Laboratory data

compound	thermal conductivity (measured) [W/(m K)]
ZrNiSn (F-43m, half-Heusler, MgAgAs type, 298 K)	9
Fe (from smoothed fit to data, 200 K)	91.967
Nb (99.90% purity, 873 K)	65.3
Ta4AlC3 (lattice part, 1300 K)	6
V (Im-3m, bcc, 293 K)	31.4
Hf (373 K)	22
Np (smoothed fit to data, 298 K)	6.291
Al (EC grade, 293 K)	243
SiO2 (amorphous, silica glass, fiber material)	1.38
AlN (ceramic, sintered substrate, nominal value)	200
Gd (hexagonal)	8.79
Al2O3 (ceramic, 99.5% pure)	33.6
LiSrAlF6 (Cr- or Ce-doped laser crystal, along c)	3.1
ZnS (FLIR grade, 300 K)	19
Fe (293 K)	84
Mg (polycrystal, 100 K)	170
Ti (1000 K)	20.8
PbTe (Fm-3m, rock-salt, undoped, 298 K)	1.8
Fe (293 to 373 K)	75.3
SiO2 (quartz, natural mineral, along c, 366 K)	9.35
W (400 K)	162
Mo (873 K)	116
Zr (total, at twice the Debye temperature)	22
Er2Zr2O7 (1073 K)	1.49